Experimental results

| composition | static permittivity, lab-measured |
|---|---|
| NH4H2AsO4 (clamped, along c) | 13 |